Values from experiment

| formula | bond length [Å], experimental |
|---|---|
| Rh3Te2 (shortest of several distances, for Rh-Te) | 2.6 |
| BaNi(CN)4(H2O)4 (C1-N1, within cyanide, for C-N) | 1.1 |
| CuBr2 (equatorial, for Cu-Br) | 2.4 |
| H2SeO4 (mean, O is hydrogen-bond acceptor, for Se-O) | 1.6 |
| Eu3(BO3)2 (R-3c, rhombohedral, for B-O) | 1.4 |
| Gd9.33(SiO4)6O2 (P63/m, apatite, shortest distance, 6h Gd to free oxygen, for Gd-O) | 2.2 |
| LiCl (Fm-3m, rocksalt, for Li-Cl) | 2.6 |
| CsI (Pm-3m, CsCl type, for Cs-I) | 4 |
| Fe2B (I4/mcm, CuAl2 type, for B-B) | 2.1 |
| NdAl3(BO3)4 (R32, Al-O(1), for Al-O) | 1.9 |
| PbBi2S4 (galenobismuthite, shortest Pb-S distance, for Pb-S) | 2.9 |
| Na2Cr2O7(H2O)2 (P21, shortest Cr-O distance, Cr(2)-O(4), for Cr-O) | 1.6 |
| TlCl (Fm-3m, NaCl structure, for Tl-Cl) | 3.1 |
| KNO3 (niter, for N-O) | 1.2 |
| SmFeO3 (Pnma, shortest rare earth-O distance, for Sm-O) | 2.3 |
| YH2 (Fm-3m, fluorite, for Y-H) | 2.3 |
| LaB2C2 (P-42c, powder, tetragonal, for C-C) | 1.3 |
| CsBr (body-centered (CsCl type), for Cs-Br) | 3.7 |
| Ce (Fm-3m, fcc, low-temperature fcc form, from atomic diameter, for Ce-Ce) | 3.4 |
| LiNi0.45Co0.15Mn0.4O2 (R-3m, Ni on Li 3b site, site average, for Ni-O) | 2.1 |
| Fe2SiO4 (Fd-3m, spinel, for Si-O, 293 K) | 1.7 |
| AlN (P63mc, wurtzite, three shorter bonds, for Al-N) | 1.9 |
| Fe3P (crystalline, average over neighbour shell, for Fe-Fe) | 2.7 |
| Co2SiO4 (Pnma, olivine, mean of M(1) octahedron, for Co-O) | 2.1 |